Measurements on GaP (used with 22.7 K luminescence data) yield a band gap of 2.3 eV.
By experiment, one obtains for AgI (β, 300 K) a band gap of 3.0 eV.
By experiment, one obtains for GaAs (high purity, 298 K) a band gap of 1.4 eV.
By experiment, one obtains for ZnS (P63mc, wurtzite, direct, 300 K) a band gap of 3.7 eV.
Measurements on InSb (zincblende, 0 K) yield a band gap of 0.2 eV.
By experiment, one obtains for GaAs (linearly extrapolated to 0 K from high-temperature intrinsic carrier concentration, Hall effect and conductivity, 0 K) a band gap of 1.5 eV.
Measurements on Al0.8Ga0.2Sb (cast ingot, p-type 8.6e17 to 2.8e18 cm-3, optical, 300 K) yield a band gap of 1.5 eV.
Measurements on Ga0.18In0.82As0.39P0.61 yield a band gap of 1.1 eV.
By experiment, one obtains for Zn2In2S5 (R3m, IIIa, direct, E perpendicular to c, reflection, 300 K) a band gap of 2.5 eV.
By experiment, one obtains for ZnO (zincite) a band gap of 3.2 eV.
By experiment, one obtains for AlAs (F-43m, zincblende, indirect, excitonic gap, photoluminescence, 77 K) a band gap of 2.2 eV.
By experiment, one obtains for GaN (P63mc, wurtzite, direct, 298 K) a band gap of 3.5 eV.
Measurements on CuGaSe2 yield a band gap of 1.7 eV.
Measurements on Dy2Sn2Se7 yield a band gap of 1.5 eV.
By experiment, one obtains for Cs2AgBiBr6 (film, double perovskite, indirect) a band gap of 1.9 eV.
By experiment, one obtains for Si (Fd-3m, diamond, approximate value) a band gap of 1.1 eV.
By experiment, one obtains for BaGa4Se7 (direct) a band gap of 2.7 eV.
By experiment, one obtains for CdBr2 a band gap of 4.5 eV.
Measurements on Cu2O (direct, dipole-forbidden) yield a band gap of 2.2 eV.
Measurements on CaTiO3 (perovskite) yield a band gap of 3.6 eV.
Measurements on AgInSe2 (approximate value) yield a band gap of 1.2 eV.
Measurements on Ge3Bi2Te6 (0 K) yield a band gap of 0.2 eV.
Measurements on CsGeI3 yield a band gap of 1.6 eV.
By experiment, one obtains for ZnO (P63mc, wurtzite) a band gap of 3.4 eV.